Values from experiment

formula & method & piezoelectric coefficient d33 [pC/N] \\
\hline
GaN (film, on AlN buffer, assuming d13 = -d33/2) & experiment & 3.1 \\
CdS (hexagonal 6mm, 298 K) & experiment & 10 \\
K0.5Na0.5NbO3 (ceramic, spark-plasma sintered) & experiment & 145 \\
BaTiO3 (ceramic) & experiment & 150 \\